{"formula": "Ni0.737Sb0.263 (polycrystal, for Ni, 873 to 1273 K)", "source": "experimental", "activation energy of diffusion [kcal/mol]": 15.8}